Experimental results

By experiment, one obtains for GaP (isoelectronic trap, N on P site, for N) a defect level below the conduction band of 0.008 eV.

Measurements on Ge (donor, ionization energy, for Sb) yield a defect level below the conduction band of 0.0096 eV.

By experiment, one obtains for SiC (4H, for V) a defect level below the conduction band of 0.97 eV.

By experiment, one obtains for SiC (P63mc, 4H, acceptor, for Ti) a defect level below the conduction band of 0.16 eV.

Measurements on Si (donor (0/+), for B interstitial) yield a defect level below the conduction band of 0.13 eV.

By experiment, one obtains for Ge (donor, optical ionization energy, for P, 4.2 K) a defect level below the conduction band of 0.0128 eV.

Measurements on C (Fd-3m, diamond, donor, for N) yield a defect level below the conduction band of 1.7 eV.

Measurements on SiC (R3m, 15R, donor, for N) yield a defect level below the conduction band of 0.052 eV.

By experiment, one obtains for Si (donor, bond-centred site, approximate, for H) a defect level below the conduction band of 0.2 eV.

By experiment, one obtains for C (Fd-3m, film, diamond, donor, P-doped 7e16 cm-3, for P) a defect level below the conduction band of 0.57 eV.

By experiment, one obtains for CdS (donor, Cd site, for Ga) a defect level below the conduction band of 0.03 eV.

Measurements on Si (doubly negative charge state, electron-irradiated, for divacancy) yield a defect level below the conduction band of 0.23 eV.

Measurements on SiC (10H, donor, thermal ionization energy at nitrogen concentration about 3e18 cm-3, for N) yield a defect level below the conduction band of 0.035 eV.

Measurements on SnO2 (P42/mnm, rutile, donor, deeper of two levels, for O vacancy) yield a defect level below the conduction band of 0.15 eV.

Measurements on Si (for As) yield a defect level below the conduction band of 0.054 eV.

Measurements on Ge (donor, low concentration, for Fe) yield a defect level below the conduction band of 0.27 eV.

Measurements on C (diamond, donor, substitutional site, for N) yield a defect level below the conduction band of 1.7 eV.

By experiment, one obtains for Si (acceptor, -/0 transition, overlaps phosphorus-vacancy E-center, carbon-implanted n-type, for divacancy) a defect level below the conduction band of 0.42 eV.

Measurements on Si (acceptor, for Au-Mn pair) yield a defect level below the conduction band of 0.24 eV.

By experiment, one obtains for Si (acceptor, -/0, substitutional, for Au) a defect level below the conduction band of 0.55 eV.

Measurements on GaN (probable assignment, for Ga vacancy-hydrogen complex) yield a defect level below the conduction band of 2.62 eV.

By experiment, one obtains for CdTe (donor, neutral vacancy, for Te vacancy) a defect level below the conduction band of 0.018 eV.

Measurements on Si (electron trap, quenched, for Ni) yield a defect level below the conduction band of 0.43 eV.

By experiment, one obtains for GaAs (double donor, second level (+/++), for EL2 defect (As antisite related)) a defect level below the conduction band of 1 eV.

By experiment, one obtains for Si (donor, low concentration, for Sb) a defect level below the conduction band of 0.039 eV.

By experiment, one obtains for GaN (donor, electron trap, neutron irradiated, for Ga interstitial) a defect level below the conduction band of 0.9 eV.

Measurements on GaAs (double acceptor, Ni+/Ni2+ level, Ga site, for Ni) yield a defect level below the conduction band of 0.4 eV.

By experiment, one obtains for Ge (donor, level E1, for Au) a defect level below the conduction band of 0.71 eV.

Measurements on GaP (donor, for Sn) yield a defect level below the conduction band of 0.072 eV.

Measurements on Ge (for Au) yield a defect level below the conduction band of 0.05 eV.

Measurements on Si (acceptor, electron-irradiated n-type, for vacancy-phosphorus complex) yield a defect level below the conduction band of 0.43 eV.

By experiment, one obtains for Ge (substitutional, 2-/3- transition, dislocated Ge, for Cu) a defect level below the conduction band of 0.26 eV.